- Na0.33V2O5 (β, along b, Hall, 298 K): electron mobility (lab-measured) 0.18 cm²/(V s)
- CdIn2S4 (4.8e+17 carriers per cm³, grown with S excess, Hall, 125 K): electron mobility (lab-measured) 100 cm²/(V s)
- PbSe (intrinsic, 298 K): electron mobility (lab-measured) 1200 cm²/(V s)
- C36K (average carrier mobility, donor graphite intercalation compound, in the basal plane, 300 K): electron mobility (lab-measured) 466 cm²/(V s)
- ZnO (film, 1.1e+21 carriers per cm³, Ga-doped (4 wt% Ga2O3), polycrystalline, 200 nm thick, Hall): electron mobility (lab-measured) 24.8 cm²/(V s)
- GaSb (largest measured, nearly pure, 300 K): electron mobility (lab-measured) 4000 cm²/(V s)
- GaAs (2.1e+07 carriers per cm³, undoped semi-insulating LEC, Hall): electron mobility (lab-measured) 6572 cm²/(V s)
- Ga2O3 (C2/m, β, maximum experimental value, 298 K): electron mobility (lab-measured) 172 cm²/(V s)